Values from experiment

[experimental] V0.5Ti0.45Zr0.05 (polycrystal, bcc, as cast): unit cell = a = 3.148 Å